| Material | Band-gap energy (eV) |
|---|---|
| AgInSnSe4 | 0.94 |
| Tl4SnSe4 | 1.5 |